Reported measurements

composition, source, monoclinic angle β [°]
"Ba2SnS4 (α, modified β-K2SO4 type)", experimental, 113
"SnCl2(H2O)2 (II, 88 K)", experimental, 114